NaHf2(PO4)3 (R-3c, NZP type, along c, 298 to 1273 K) | lab-measured | linear thermal expansion coefficient 18.3 10⁻⁶/K
Mn0.110Ag0.890 (571 K) | lab-measured | linear thermal expansion coefficient 22.24 10⁻⁶/K
Fe (electrolytic iron, mean from 0 C, 273 to 673 K) | lab-measured | linear thermal expansion coefficient 13.8 10⁻⁶/K
Be3Al2Si6O18 (beryl (emerald), along c, 313 K) | lab-measured | linear thermal expansion coefficient -1.06 10⁻⁶/K
Se (gray Se) | lab-measured | linear thermal expansion coefficient 36.9 10⁻⁶/K
Sn (400 K) | lab-measured | linear thermal expansion coefficient 24.2 10⁻⁶/K
B4C (hexagonal, 293 to 1273 K) | lab-measured | linear thermal expansion coefficient 4.5 10⁻⁶/K
Ni (at STP) | lab-measured | linear thermal expansion coefficient 13 10⁻⁶/K
Co (473 to 573 K) | lab-measured | linear thermal expansion coefficient 14.37 10⁻⁶/K
LiAlSiO4 (β-eucryptite, Al/Si disordered, along a, 20 to 298 K) | lab-measured | linear thermal expansion coefficient -1.04 10⁻⁶/K
Nb (273 to 373 K) | lab-measured | linear thermal expansion coefficient 7.3 10⁻⁶/K
Al2O3 (ruby, Cr-doped (ruby), along c, 300 K) | lab-measured | linear thermal expansion coefficient 5.3 10⁻⁶/K